Reported measurements

Researchers measured Fe (293 K) and found that its thermal conductivity is 84 W/(m K).
Researchers measured TiO2 (rutile, along c, 5 K) and found that its thermal conductivity is 313 W/(m K).
Researchers measured Al2O3 and found that its thermal conductivity is 35 W/(m K).
When Os (polycrystal, 173.2 K) is measured, the thermal conductivity is 93 W/(m K).
Researchers measured TiC (ceramic, cubic, hot pressed, 3% porosity) and found that its thermal conductivity is 17.2 W/(m K).
Researchers measured Zr (polycrystal, commercially pure, 298 K) and found that its thermal conductivity is 21.1 W/(m K).
When Si (film, p-type polysilicon, sheet resistance 225 ohm, 300 K) is measured, the thermal conductivity is 18 W/(m K).
Researchers measured Mo (1200 K) and found that its thermal conductivity is 105 W/(m K).
When U is measured, the thermal conductivity is 33.1 W/(m K).
Researchers measured Al2O3 (substrate material) and found that its thermal conductivity is 29 W/(m K).
When Y (hexagonal) is measured, the thermal conductivity is 17.2 W/(m K).
When Ir (400 K) is measured, the thermal conductivity is 144 W/(m K).
When Hg (solid, highest-purity specimen, 200 K) is measured, the thermal conductivity is 32 W/(m K).
When Si3N4 is measured, the thermal conductivity is 32 W/(m K).
Researchers measured ZnGa2O4 (Fd-3m, spinel, 298 K) and found that its thermal conductivity is 22.1 W/(m K).
When Mo (bcc) is measured, the thermal conductivity is 145 W/(m K).
When Ga (along b, 150 K) is measured, the thermal conductivity is 92 W/(m K).
Researchers measured SiO2 (in the basal plane, 323 K) and found that its thermal conductivity is 6.19 W/(m K).
Researchers measured Mg (highest-purity specimen, 800 K) and found that its thermal conductivity is 146 W/(m K).
When WC (α, hexagonal, 293 K) is measured, the thermal conductivity is 117 W/(m K).
When Cu0.824Zn0.176 (α, 291 K) is measured, the thermal conductivity is 131 W/(m K).
When Y2O3 (cubic, 1273 K) is measured, the thermal conductivity is 3.12 W/(m K).
Researchers measured BeO (ceramic, pressed, 298 K) and found that its thermal conductivity is 216 W/(m K).
When V (298 K) is measured, the thermal conductivity is 33.5 W/(m K).